Experimental results

- AlCl3 (AlCl3 type): monoclinic angle β (measured) 108.6 °
- Na3InP2 (monoclinic): monoclinic angle β (measured) 92.4 °
- Ba2(VO2)(PO4)(HPO4)(H2O): monoclinic angle β (measured) 90.795 °
- LiFeSi2O6 (powder, clinopyroxene): monoclinic angle β (measured) 110.12 °